Measured properties

- Sc2Cl2C (R-3m, 3R, for Sc-Cl): bond length (measured) 2.605 Å